Laboratory data

compound, source, unit cell
"ZrCl3 (P63/mcm, β)", experimental, "a = 6.38 Å, c = 6.13 Å"
Si, experimental, a = 5.42 Å
"CaY9Si5BO26 (P63/m, apatite)", experimental, "a = 9.28 Å, c = 6.78 Å"
Sr5Al5Si21O2N35 (orthorhombic), experimental, "a = 23.61 Å, b = 7.49 Å, c = 9.06 Å"
"Cs2O (R-3m, anti-CdCl2 type)", experimental, a = 4.27 Å
"NbN0.908 (Fm-3m, polycrystal, delta, B1 (rock-salt))", experimental, a = 4.38 Å
"ScNi2Al (Fm-3m, MnCu2Al type)", experimental, a = 5.99 Å
"UGaRu (P-62m, Fe2P type)", experimental, c = 3.81 Å
BaSm0.5Pa0.5O3 ((NH4)3FeF6 type), experimental, a = 8.79 Å
"Cs3V2O2F7 (P63/mmc, Cs3Fe2F9 type)", experimental, "a = 6.33 Å, c = 14.87 Å"
PuF3 (P63/mmc), experimental, "a = 4.09 Å, c = 7.25 Å"
Na1.25FePO4F (orthorhombic), experimental, "a = 5.2 Å, b = 13.91 Å, c = 11.48 Å"